Reported measurements

formula	heat of fusion (experimental) [kJ/mol]
PbF2 (cubic)	14.7
S (monoclinic)	1.67